{"formula": "LiH3(SeO3)2", "source": "experimental", "piezoelectric coefficient d32 [pC/N]": 5.5}